Measurements on PbS (maximum, excess Pb over stoichiometry, for Pb, 1363 K) yield a solid solubility of 1.6e+19 per cm³.
By experiment, one obtains for SiC (P63mc, 4H, for N) a solid solubility of 2e+20 per cm³.
By experiment, one obtains for InAs (co-doped, Zn/S = 1:1, for Zn+S, 973 K) a solid solubility of 6.1e+20 per cm³.
By experiment, one obtains for SiC (P63mc, (0001) face, 6H, silicon face, for P, 2498 K) a solid solubility of 7e+17 per cm³.
Measurements on Ge (for Fe, 1073 K) yield a solid solubility of 1e+15 per cm³.
Measurements on Si (intrinsic at diffusion temperature, for Ni, 1473 K) yield a solid solubility of 6.9e+17 per cm³.
Measurements on Si (heavily P-doped, 1e20 cm-3, for Co, 973 K) yield a solid solubility of 1.8e+15 per cm³.
Measurements on SiC (P63mc, 6H, maximum, above 2500 C, for Ga) yield a solid solubility of 2.8e+19 per cm³.
Measurements on Si (Si doped with 1e20 P per cm3, for Co, 1073 K) yield a solid solubility of 4.5e+14 per cm³.
By experiment, one obtains for GaAs (for Au, 1413 K) a solid solubility of 1.6e+18 per cm³.
By experiment, one obtains for SiC (P63mc, 6H, maximum, above 2500 C, for Al) a solid solubility of 2e+21 per cm³.
Measurements on CdTe (n-type, retrograde solubility, for Fe, 1253 K) yield a solid solubility of 2e+19 per cm³.
Measurements on Si (at melting point, old ASTM calibration, for O, 1683 K) yield a solid solubility of 2.6e+18 per cm³.
By experiment, one obtains for Ge (maximum, for Cu, 1153 K) a solid solubility of 3.6e+16 per cm³.
By experiment, one obtains for Cu2ZnSnSe4 (powder, monograin powder grown in molten KI, for K) a solid solubility of 5.5e+17 per cm³.
Measurements on SiC (maximum, at high growth temperature, for Y) yield a solid solubility of 2e+16 per cm³.
Measurements on Si (maximum, for Co, 1598 K) yield a solid solubility of 2.3e+16 per cm³.
Measurements on Si (approximate, read from solubility curve, for P, 1273 K) yield a solid solubility of 9e+20 per cm³.
Measurements on InAs (codoped, Zn/S = 1:3, total Zn + S, for Zn + S, 1173 K) yield a solid solubility of 1.15e+21 per cm³.
By experiment, one obtains for Si (for Sb) a solid solubility of 7e+19 per cm³.
Measurements on Si (equilibrium solubility limit, for Ga) yield a solid solubility of 4.5e+19 per cm³.
Measurements on Si (for B, 1123 K) yield a solid solubility of 4.9e+19 per cm³.
By experiment, one obtains for Si (at the melting point of Si, for N) a solid solubility of 4.5e+15 per cm³.
Measurements on Si (Si doped with 8e19 B per cm3, for Co, 973 K) yield a solid solubility of 1.5e+13 per cm³.
By experiment, one obtains for SiC (maximum, doped during sublimation growth, for Cr) a solid solubility of 3e+17 per cm³.
By experiment, one obtains for Si (maximum, for B, 1693 K) a solid solubility of 6e+20 per cm³.
Measurements on InAs (codoped, Zn/S = 1:1, total Zn + S, for Zn + S, 973 K) yield a solid solubility of 6.1e+20 per cm³.
Measurements on Ge (maximum, approximate, for In) yield a solid solubility of 4e+18 per cm³.
By experiment, one obtains for InAs (co-doping, Zn/Se = 3:1, for Zn + Se, 1073 K) a solid solubility of 2.4e+20 per cm³.
By experiment, one obtains for InAs (codoped, Zn/S = 1:3, total Zn + S, for Zn + S, 973 K) a solid solubility of 3.2e+20 per cm³.
Measurements on Si (for Ga, 1273 K) yield a solid solubility of 1.58e+19 per cm³.
By experiment, one obtains for Si (maximum, thermodynamic equilibrium, for As) a solid solubility of 1.5e+21 per cm³.